Cr2O3 (R-3c, eskolaite, natural mineral, about 5% V for Cr) was studied experimentally, and its density equals 5.18 g/cm³.
As measured, K2O (298 K) is found to have a density of 2.33 g/cm³.
As measured, Mn3Al2(SiO4)3 (spessartine) is found to have a density of 4 g/cm³.
As measured, Zn (hexagonal, 298 K) is found to have a density of 7.135 g/cm³.
Na1.89Ag0.11BP2O7(OH) (orthorhombic, calculated from X-ray cell) was studied experimentally, and its density equals 2.711 g/cm³.
As measured, Cu3YTe3 (P-3, trigonal) is found to have a density of 6.3 g/cm³.
Sc (P63/mmc, α, hcp) was studied experimentally, and its density equals 3.02 g/cm³.
As measured, Al2O3 is found to have a density of 3.93 g/cm³.